PbSe0.78Te0.22 (film, below 100 K, heavily n-type, edge raised by Burstein-Moss shift, approximate, FTIR absorption) | lab-measured | optical gap 0.2 eV
K6Sb12O18(SbS3)2 (cetineite, photoconductivity onset, 298 K) | lab-measured | optical gap 2.2 eV
CdS (film, chemical bath deposited on glass, as-grown, optical transmission) | lab-measured | optical gap 2.4 eV
PtS (P42/mmc, polycrystal, tetragonal, B17) | lab-measured | optical gap 0.8 eV
GaN (film, grown by PLD on ZnO/fused silica) | lab-measured | optical gap 3.5 eV
SiO1.94N0.17H0.12 (amorphous, film, PECVD film deposited at 430 C, optical absorption) | lab-measured | optical gap 7.8 eV
SrCuO2 | lab-measured | optical gap 1.8 eV
ZnO (film, Al-doped, RF sputtered from alloy target, lowest substrate temperature, Tauc plot) | lab-measured | optical gap 3.3 eV
As2S3 (amorphous, film, obliquely deposited, before annealing, fit exponent n = 0.70, optical absorption) | lab-measured | optical gap 2.5 eV
BaTiO3 (indirect-gap extrapolation of square root of absorption, includes phonon energy, optical transmission, in the basal plane, 298 K) | lab-measured | optical gap 3.0 eV
Si (amorphous, film, hydrogenated a-Si:H, glow-discharge deposited at 20 C) | lab-measured | optical gap 1.8 eV
MoO3 (film, as-deposited CVD film on glass, mixed amorphous and crystalline, spectroscopic ellipsometry) | lab-measured | optical gap 2.5 eV
Cu2ZnGeS4 (Pmn21, powder, wurtz-stannite, direct-transition Tauc plot, synthesized with 10% sulfur excess, diffuse reflectance, 298 K) | lab-measured | optical gap 2.2 eV
NdVO4 (P21/c, monazite, metastable phase recovered after pressure release, UV-vis absorption, 298 K) | lab-measured | optical gap 3.3 eV
ZnO (direct, from (Qhν)^2 vs hν intercept, photocurrent spectroscopy) | lab-measured | optical gap 3.2 eV
Cs2Au2I6 (optical reflectivity) | lab-measured | optical gap 1.3 eV
TiO2 (P42/mnm, rutile, optical, along c, 298 K) | lab-measured | optical gap 3.0 eV
CaCu3Ti4O12 (film) | lab-measured | optical gap 2.9 eV
PdO (diffuse reflectance, 298 K) | lab-measured | optical gap 0.6 eV
WSe2 (monolayer, direct gap) | lab-measured | optical gap 1.7 eV
AlN (film, direct-gap analysis, film containing 2-8% oxygen, VUV absorption edge) | lab-measured | optical gap 5.8 eV
CdS (n-type) | lab-measured | optical gap 2.4 eV
Ag2Ga2SiS6 (100 K) | lab-measured | optical gap 2.4 eV
Cd2GeO4 (amorphous, film, as-sputtered, undoped, Tauc plot) | lab-measured | optical gap 3.4 eV
LiTaO3 (onset of fundamental absorption, approximate) | lab-measured | optical gap 4.6 eV
Ga2O3 (β, direct absorption edge, E parallel to b, undoped, (001) crystal, polarized transmittance, along b, 298 K) | lab-measured | optical gap 4.7 eV
Li2Co(WO4)2 (P-1, powder) | lab-measured | optical gap 3.0 eV
ZrO2 (powder) | lab-measured | optical gap 5.8 eV
LuFeO3 (powder, orthorhombic perovskite, UV-visible absorbance) | lab-measured | optical gap 2.1 eV
SnS (Pnma, film, herzenbergite, sulfur-deficient, Sn/S ratio 1.03, grown at 400 C, direct-allowed Tauc fit, UV-Vis Tauc plot) | lab-measured | optical gap 1.3 eV
WO3 (amorphous, film, electrodeposited, longest deposition time (thickest film), optical absorption) | lab-measured | optical gap 3.3 eV
Na0.5Bi1.5O2Cl | lab-measured | optical gap 3.0 eV